Values from experiment

BiOCl (powder, 4f7/2, for Bi) | measured | core-level binding energy 159 eV
LaF3 (1s, for F) | measured | core-level binding energy 684.3 eV
Al(OH)3 (bayerite, 2p, for Al) | measured | core-level binding energy 73.9 eV
Er (4d, spin-orbit pair not separated, for Er) | measured | core-level binding energy 167.6 eV